Mo6S8Tb has no energy gap: it is a metal. Li2CuMo2O8 is a semiconductor. Its energy gap is approximately 1.54 eV.